Experimental results

AlN (whisker, 298 K) | experimental | Young's modulus 350 GPa
Fe0.938Si0.062 (3.2% Si by weight, along [100]) | experimental | Young's modulus 117 GPa
Au (Fm-3m, fcc, guideline value, depends on purity and microstructure) | experimental | Young's modulus 74 GPa
Be (P63/mmc, HCP, 298 K) | experimental | Young's modulus 296 GPa
Al2O3 (ceramic, dense ceramic) | experimental | Young's modulus 360 GPa
Al2O3 (ceramic, corundum, sintered) | experimental | Young's modulus 358 GPa
Ta (bcc, 1366 K) | experimental | Young's modulus 165 GPa
Si3N4 (ceramic, dense ceramic, bulk density 3.31 g/cm3) | experimental | Young's modulus 311 GPa
Bi (R-3m, α-As type) | experimental | Young's modulus 34 GPa
Na | experimental | Young's modulus 6.8 GPa
SiO2 (amorphous, film) | experimental | Young's modulus 83 GPa
ZrH1.85 (polycrystal, 473 K) | experimental | Young's modulus 61 GPa
Ti0.64Nb0.36 (polycrystal, sub-size tensile sample, 300 K) | experimental | Young's modulus 82 GPa
Pb | experimental | Young's modulus 21 GPa
C (amorphous, glassy carbon, glassy carbon grade GC10) | experimental | Young's modulus 29 GPa
Zr2WP2O12 (ceramic, about 97% dense, sintered with MgO additive) | experimental | Young's modulus 74 GPa
Ti0.64Nb0.36 (300 K) | experimental | Young's modulus 86 GPa
BaAl2Si2O8 (celsian, flexure modulus, 1366 K) | experimental | Young's modulus 87 GPa
Au | experimental | Young's modulus 78 GPa
Nb (Im-3m, A2 (bcc)) | experimental | Young's modulus 104 GPa
Al23O27N5 (Fd-3m, ceramic, spinel (gamma-AlON)) | experimental | Young's modulus 323 GPa
Au (polycrystal, drawn rod) | experimental | Young's modulus 80 GPa
Al (commercial purity, 293 K) | experimental | Young's modulus 71 GPa
Ta (polycrystal, commercially pure, electron-beam melted, 293 K) | experimental | Young's modulus 185 GPa
ZnO (polycrystal, density 5680 kg/m3, read from graph, 298 K) | experimental | Young's modulus 124 GPa
Zn (hexagonal) | experimental | Young's modulus 93 GPa
Si3N4 (ceramic, hot-pressed with MgO additive, 0.7% porosity, static modulus, 298 K) | experimental | Young's modulus 334 GPa
Ca(OH)2 | experimental | Young's modulus 38 GPa
Ti (P63/mmc, polycrystal, alpha (hcp), commercial purity, 673 K) | experimental | Young's modulus 78 GPa
Sb | experimental | Young's modulus 58 GPa
NaBr (polycrystal, cubic, polycrystalline average calculated from single-crystal elastic data, 293 K) | experimental | Young's modulus 28 GPa
Al2O3 (ceramic, typical technical grade) | experimental | Young's modulus 363 GPa